Measured properties

K4Fe(CN)6 (273 to 319 K) | lab-measured | heat capacity 80 cal/(mol K)
KClO3 (289 to 371 K) | lab-measured | heat capacity 26 cal/(mol K)
Rh (298.15 K) | lab-measured | heat capacity 6 cal/(mol K)
Be (298 K) | lab-measured | heat capacity 3.9 cal/(mol K)
NbB2 (298 K) | lab-measured | heat capacity 11 cal/(mol K)
Ce2(SO4)3(H2O)5 (constant value given for the temperature range, 273 to 319 K) | lab-measured | heat capacity 132 cal/(mol K)
Ni | lab-measured | heat capacity 6.4 cal/(mol K)
Mo (274.7 K) | lab-measured | heat capacity 5.5 cal/(mol K)